| composition | unit cell, experimental |
|---|---|
| SnP2O7 (Pa-3, K6_1 type) | a = 8 Å |